Some typical values of the forbidden gap are 0 eV for Hg4Na and 0.82 eV for NaSb.